CeRh2Si2 is a metal, with no bandgap.

Ce is a metal, with no bandgap.